Experimental results

As measured, Cu (for Al) is found to have a diffusion prefactor D0 of 0.3 cm²/s.

As measured, Cd (alloy initially 4 at% Hg, for Hg, 429 to 475 K) is found to have a diffusion prefactor D0 of 2.6 cm²/s.

InP (vacancy-assisted, for In) was studied experimentally, and its diffusion prefactor D0 equals 100000 cm²/s.

Li (polycrystal, for Sn, 381 to 447 K) was studied experimentally, and its diffusion prefactor D0 equals 0.62 cm²/s.